Band gap
- NaK₃Sn₃Se₈: 2.2 eV
- Na₂Ga₂GeS₆: 3.29 eV